{"formula": "Pb0.55Bi0.45Ti0.55Sc0.225Fe0.225O3 (ceramic)", "source": "measured", "static permittivity": 1130}
{"formula": "CaTiSiO5 (ceramic)", "source": "measured", "static permittivity": 45}
{"formula": "SiC (α)", "source": "measured", "static permittivity": 10}
{"formula": "HfSiO4 (amorphous)", "source": "measured", "static permittivity": 15}
{"formula": "BaGa2Ge2O8 (ceramic, at microwave frequency)", "source": "measured", "static permittivity": 7}
{"formula": "PbS (rock salt, 300 K)", "source": "measured", "static permittivity": 170}
{"formula": "BeO (ceramic, at 1 MHz, 99.5% BeO ceramic, 573 K)", "source": "measured", "static permittivity": 6.6}
{"formula": "ZnWO4 (P2/c, ceramic, approximate, about 91% dense, 10 Hz to 1 MHz, 298 K)", "source": "measured", "static permittivity": 20}
{"formula": "TlCl (298 K)", "source": "measured", "static permittivity": 31}
{"formula": "PbTiO3 (approximate value)", "source": "measured", "static permittivity": 200}
{"formula": "(Bi0.5Na0.5)0.94Ba0.06TiO3 (ceramic, eps33 at constant stress, poled)", "source": "measured", "static permittivity": 776}
{"formula": "Zn1.5Ti0.333Zr0.167FeO4 (α)", "source": "measured", "static permittivity": 40}
{"formula": "SiO (film, evaporated, at 1-1000 kHz, 298 K)", "source": "measured", "static permittivity": 6}
{"formula": "LiNbO3 (unclamped, near-stoichiometric Li/Nb=0.99, in the basal plane)", "source": "measured", "static permittivity": 87}
{"formula": "C (polycrystal, diamond, CVD, at 145 GHz, 293 K)", "source": "measured", "static permittivity": 5.7}
{"formula": "CaMg(CO3)2 (dolomite, long-wave electrical value, in the basal plane)", "source": "measured", "static permittivity": 7.8}